Experimental results

When HoNi2B2 (298 K) is measured, the unit cell is a = 8.411 Å, b = 5.199 Å, c = 6.911 Å.

When AgTl(VO3)2 (diopside structure) is measured, the unit cell is a = 10.736 Å, b = 10.227 Å, c = 5.83 Å.

When Zr5Sc2O13 (R-3) is measured, the unit cell is a = 9.53 Å, c = 17.44 Å.

Researchers measured LiFe5O8 (P4332, α, inverse spinel, heated in argon at 850 C) and found that its unit cell is a = 8.33 Å.

Researchers measured YBa2Cu3O7 (orthorhombic) and found that its unit cell is a = 3.82 Å, b = 3.88 Å, c = 11.77 Å.

When PH4I (PbO type) is measured, the unit cell is a = 6.35 Å, c = 4.64 Å.

When Ba2MnReO6 (Fm-3m, rock-salt-ordered double perovskite) is measured, the unit cell is a = 8.187 Å.

Researchers measured Cs2AuAuCl6 (K7_6) and found that its unit cell is a = 7.51 Å, c = 10.89 Å.

Researchers measured Co1.240Mn1.760O3.931 (tetragonally distorted spinel, face-centred spinel-type cell, oxygen-deficient, about 1.2 mol% Pb) and found that its unit cell is a = 8.06 Å, c = 9.25 Å.

When Fe2B (I4/mcm, CuAl2 type) is measured, the unit cell is a = 5.109 Å, c = 4.248 Å.

When Fe2(H2O)3(TeO3)2(SO4) (poughite) is measured, the unit cell is a = 9.66 Å, b = 14.2 Å, c = 7.86 Å.

Researchers measured TiC (cubic close-packed) and found that its unit cell is a = 4.328 Å.

Researchers measured Ni(NH3)6(PF6)2 (J1_1 type) and found that its unit cell is a = 11.93 Å.

Researchers measured Cu2MnSnS4 (tetragonal) and found that its unit cell is c = 10.818 Å.

When NaBH4 (rock-salt, 298 K) is measured, the unit cell is a = 6.163 Å.

Researchers measured La0.2Lu1.6Sm0.6Ca0.6Ge0.6Fe4.4O12 (Ia-3d, film, garnet) and found that its unit cell is a = 12.383 Å.

When LaIr4P9Ge3 (Im-3, powder, filled skutterudite) is measured, the unit cell is a = 8.193 Å.

Researchers measured Sm (rhombohedral-h.c.p., below 917 C, 298 K) and found that its unit cell is a = 3.621 Å, c = 26.25 Å.

When Rb2O2 is measured, the unit cell is a = 4.201 Å, b = 7.075 Å, c = 5.983 Å.

Researchers measured Ni6Co2(CO3)(OH)16(H2O)4 (comblainite) and found that its unit cell is a = 6.08 Å, c = 45.58 Å.

Researchers measured Y3Fe62B14 (Im-3m, 298 K) and found that its unit cell is a = 12.35 Å.

Researchers measured La0.64Pb0.36MnO3 (orthorhombic perovskite) and found that its unit cell is a = 5.474 Å, b = 5.51 Å, c = 7.763 Å.

Researchers measured C12MnCl2.07 (stage 2 graphite intercalation compound, c-axis identity period (layer repeat)) and found that its unit cell is c = 12.88 Å.

Researchers measured OsSbS (arsenopyrite type, 298 K) and found that its unit cell is c = 6.227 Å.

Researchers measured CoAsS (cobaltite, orthorhombic, pseudo-cubic cell) and found that its unit cell is a = 5.582 Å.

Researchers measured CuGa2 (tetragonal, cell with 3 atoms) and found that its unit cell is a = 2.83 Å, c = 5.84 Å.

When MnNb2O6 (powder, columbite) is measured, the unit cell is a = 14.413 Å, b = 5.759 Å, c = 5.083 Å.

Researchers measured CaNa2P2O7(H2O)4 (α) and found that its unit cell is a = 5.689 Å, b = 8.586 Å, c = 10.565 Å.

When Fe3C (cementite) is measured, the unit cell is a = 4.525 Å, b = 5.09 Å, c = 6.744 Å.

When (NH4)In(OH)PO4 (tetragonal) is measured, the unit cell is a = 9.416 Å, c = 11.159 Å.

Researchers measured Mn5Ge3 (P63/mcm, hexagonal) and found that its unit cell is a = 7.184 Å, c = 5.05 Å.

Researchers measured CaEr2S4 (orthorhombic) and found that its unit cell is a = 12.87 Å, b = 13.01 Å, c = 3.85 Å.